PbNi(SeO3)2 (β, orthorhombic, calculated from X-ray cell) by measurement -> density 6 g/cm³
TlGaGeS4 (orthorhombic, experimental) by measurement -> density 4.4 g/cm³
CuInSe2 (chalcopyrite) by measurement -> density 5.8 g/cm³
Cr7C3 (hexagonal, X-ray density) by measurement -> density 6.9 g/cm³
NiS2 (vaesite, 298 K) by measurement -> density 4.4 g/cm³
SiC (discontinuous crystalline fibre, 0.2 um diameter) by measurement -> density 3.2 g/cm³
(UO2)CO3(H2O)2 (joliotite) by measurement -> density 4 g/cm³
Er (P63/mmc, hcp, 293 K) by measurement -> density 9 g/cm³
GdNi5 (P6/mmm, CaCu5 type, X-ray density from lattice constants) by measurement -> density 9.1 g/cm³
CuInGeS4 (tetragonal, calculated from X-ray cell) by measurement -> density 4.1 g/cm³
MgCaAl2(PO4)2(OH)4(H2O)7 (angastonite, triclinic, 298 K) by measurement -> density 2.3 g/cm³
TiC by measurement -> density 4.9 g/cm³